Laboratory data

## Rb0.33WO3 (onset)
Measured results
superconducting temperature: 4.8 K

## MoN0.3 (highly disordered)
Measured results
superconducting temperature: 9 K

## HgBa2Ca2Cu3O8 (film, Hg-1223, highest value for epitaxial films made by cation exchange)
Measured results
superconducting temperature: 132 K

## PbMo5.1S6 (upper end of transition, lower end 14.01 K; sample II)
Measured results
superconducting temperature: 15 K

## Tl1.47Ba1.8La0.2CuO5.32 (polycrystal, as quenched)
Measured results
superconducting temperature: 64 K

## Nb3Ge (Pm-3n, film, A-15, sputtered at room temperature, annealed at 750 C, about 25% Ge)
Measured results
superconducting temperature: 16 K

## YBa2Cu3O7 (film, laser-deposited on Y-ZrO2)
Measured results
superconducting temperature: 89 K

## K2RbC60 (Fm-3m, fcc, cryolite structure)
Measured results
superconducting temperature: 22 K

## Tl2Ba2CaCu2O8 (film, Tl-2212, end of transition, MOCVD precursor, on (001) LaAlO3)
Measured results
superconducting temperature: 105 K

## Ir4Sc5Si10 (Sc5Co4Si10 type)
Measured results
superconducting temperature: 8.5 K

## TlBa2Ca3Cu4O11 (zero resistivity)
Measured results
superconducting temperature: 122 K

## Ta3Sn (Pm-3n, A15)
Measured results
superconducting temperature: 8.3 K

## MgZn (oP4 (AuCd))
Measured results
superconducting temperature: 0.9 K

## Ru
Measured results
superconducting temperature: 0.51 K

## La1.85Sr0.15CuO4
Measured results
superconducting temperature: 38 K

## VN (Fm-3m, B1)
Measured results
superconducting temperature: 8.2 K